Reported measurements

Measurements on Nb3Ge (film, A15, midpoint, sputtered at 925 C table temperature, contains some disordered second phase) yield a superconducting temperature of 20.9 K.
Measurements on Cu25Sn75 (amorphous, metallic glass) yield a superconducting temperature of 5.8 K.
By experiment, one obtains for Nb58Rh42 (amorphous, melt-quenched metallic glass) a superconducting temperature of 4.7 K.
Measurements on Zn (P63/mmc, hcp) yield a superconducting temperature of 0.844 K.
By experiment, one obtains for HgBa2Ca2Cu3O8 (oxygen content 8+delta, delta not stated; approximate) a superconducting temperature of 133 K.
Measurements on Nb0.964H0.036 (3.6 at.% interstitial H, quenched from 1200 C) yield a superconducting temperature of 9.22 K.
By experiment, one obtains for Nb3Ge (Pm-3n, film, A15, co-sputtered on Nb-Ir, nearly stoichiometric) a superconducting temperature of 20 K.
Measurements on GdBa2Cu3O7 (film, fully oxygenated O7-δ, 500 nm film on LaAlO3, broad 7 K transition) yield a superconducting temperature of 91.1 K.
By experiment, one obtains for Nb (film, junction electrode film) a superconducting temperature of 9 K.
By experiment, one obtains for Os (zero field) a superconducting temperature of 0.71 K.
By experiment, one obtains for Yb3.5C60 a superconducting temperature of 6 K.
By experiment, one obtains for NbN (δ, cubic, approximate value) a superconducting temperature of 16 K.